Laboratory data

Te (hexagonal) was studied experimentally, and its cohesive energy equals 192.59 kJ/mol. As measured, Te (enthalpy of atomisation at 298 K, not 0 K, 298 K) is found to have a cohesive energy of 196.6 kJ/mol. As measured, Ca (enthalpy of atomisation at 298 K, 298 K) is found to have a cohesive energy of 177.8 kJ/mol. Rh (sublimation enthalpy to atoms) was studied experimentally, and its cohesive energy equals 556 kJ/mol. As measured, UN is found to have a cohesive energy of 1286 kJ/mol. As measured, Nb (enthalpy of atomisation at 298 K, from standard state, 298 K) is found to have a cohesive energy of 721.3 kJ/mol. As measured, Am (enthalpy of atomisation at 298 K, not 0 K, 298 K) is found to have a cohesive energy of 284 kJ/mol. MgO was studied experimentally, and its cohesive energy equals 993 kJ/mol. As measured, Na (sublimation energy to atomic gas) is found to have a cohesive energy of 109 kJ/mol. As measured, Ni (standard sublimation enthalpy) is found to have a cohesive energy of 430 kJ/mol. As measured, Na (standard atomisation enthalpy at 298 K, 298 K) is found to have a cohesive energy of 108 kJ/mol. As measured, USb is found to have a cohesive energy of 930 kJ/mol. Na3PO4 (enthalpy of atomisation at 298 K, 298 K) was studied experimentally, and its cohesive energy equals 3550.7 kJ/mol. As measured, La (standard enthalpy of atomisation, 298 K) is found to have a cohesive energy of 423 kJ/mol. As measured, Pt (enthalpy of atomization at room temperature, 298 K) is found to have a cohesive energy of 564 kJ/mol. P4O6 (enthalpy of atomisation at 298.15 K, 298.15 K) was studied experimentally, and its cohesive energy equals 4393.7 kJ/mol. Ti (atomization enthalpy at 298 K, 298 K) was studied experimentally, and its cohesive energy equals 471 kJ/mol. Ti (enthalpy of atomization at 298 K, from standard state, 298 K) was studied experimentally, and its cohesive energy equals 469.9 kJ/mol. As measured, Cd (sublimation enthalpy at 298 K, 298 K) is found to have a cohesive energy of 112.2 kJ/mol. As measured, Er (atomization enthalpy of standard state, 298 K) is found to have a cohesive energy of 317.1 kJ/mol. As measured, Na (Im-3m, bcc, standard enthalpy of atomization at 298 K, 298 K) is found to have a cohesive energy of 107 kJ/mol. Cs (standard enthalpy of atomisation (sublimation), not 0 K) was studied experimentally, and its cohesive energy equals 76 kJ/mol. As measured, Zr (enthalpy of formation of monatomic gas at 298 K, 298 K) is found to have a cohesive energy of 600 kJ/mol. Ca(OH)2 (enthalpy of atomisation at 298.15 K, 298 K) was studied experimentally, and its cohesive energy equals 2097.9 kJ/mol.